Experimental results

compound	quadrupole splitting (measured) [mm/s]
Sm3Fe24.0Cr5.0 (Fe site group 3 of 5, for Fe, 4.2 K)	0.06